Al3Cr (incongruent) | lab-measured | melting point 1160 °C
PtSn4 (incongruent) | lab-measured | melting point 539 °C